Laboratory data

Fe3C (powder, 300 K) | measured | pressure derivative of the bulk modulus 5.2
Kr (solid) | measured | pressure derivative of the bulk modulus 7.8
RbF (Fm-3m, rocksalt, adiabatic) | measured | pressure derivative of the bulk modulus 5.57
Mg2SiO4 (ringwoodite) | measured | pressure derivative of the bulk modulus 4.5
CaF2 (298 K) | measured | pressure derivative of the bulk modulus 4.917
Mg1.2Fe0.8SiO4 (Fd-3m, powder, ringwoodite (γ, spinel)) | measured | pressure derivative of the bulk modulus 5.38
MgO (Fm-3m, rock salt, adiabatic modulus, isothermal pressure derivative, 300 K) | measured | pressure derivative of the bulk modulus 3.85
SiC (P63mc, 6H) | measured | pressure derivative of the bulk modulus 4.19
Mg48Si34O85(OH)62 (antigorite, Birch-Murnaghan fit) | measured | pressure derivative of the bulk modulus 6.14
Mg2SiO4 (Fd-3m, ringwoodite) | measured | pressure derivative of the bulk modulus 5
Au (Fm-3m, isothermal) | measured | pressure derivative of the bulk modulus 6.3
W (Rydberg-Vinet fit, updated ruby pressure scale, 300 K) | measured | pressure derivative of the bulk modulus 4.37